Experiments find that Fe (bcc, for H, 240 to 970 K) has an activation energy of diffusion of 0.035 eV.

Experiment gives MnCl2 (self-diffusion, below 330 C, for Cl, 473 to 603 K) an activation energy of diffusion of 0.95 eV.

Experiment gives SiO2 (for Sb) an activation energy of diffusion of 8.75 eV.

Experiment gives InAs (for Ag) an activation energy of diffusion of 0.3 eV.

Experiments find that Mg2SiO4 (buffer not determined, for Si, 1303 to 1777 K) has an activation energy of diffusion of 3.1 eV.

Experiments find that Si (amorphous, film, hydrogenated a-Si:H, for D) has an activation energy of diffusion of 1.53 eV.

Experiments find that Si (singly negative defect component, equilibrium, for As) has an activation energy of diffusion of 4.05 eV.

Experiment gives UO2 (annealed in Mo crucible in H2 flow, for Xe) an activation energy of diffusion of 3.4 eV.